Experiments find that Zr3Al3C5 (ceramic) has a bulk modulus of 202 GPa.